Reported measurements

| formula | extinction coefficient, experimental |
|---|---|
| SiO2 (at 60 nm) | 0.656 |
| Au (at 488 nm) | 1.51 |
| Si (at 690.6 nm) | 0.013 |
| Cu0.24Ni0.76 (at 589.3 nm, composition converted from 75 vol% Ni) | 3.15 |
| Bi (at 589.3 nm, bulk metal) | 2.8 |
| Ni (film, at 1.94 nm) | 0.00037 |
| Au (at 206 nm) | 1.06 |
| Pt (at 630 nm) | 4.48 |
| Mo (at 1030 nm, 298 K) | 4.22 |
| Pb (film, at 1500 nm, 78 K) | 8.35 |
| MgTiO3 (ceramic, at 6e+06 nm) | 0.0004 |
| InSb (at 413.3 nm) | 1.994 |